Values from experiment

composition & method & bulk modulus [GPa] \\
\hline
Cu & experiment & 122 \\
Mg3Al2Si3O12 (pyrope, garnet, adiabatic, 298 K) & experiment & 177 \\
BaF2 (Pnma, PbCl2 type) & experiment & 51 \\
MgSiO3 (clinoenstatite, 300 K) & experiment & 111 \\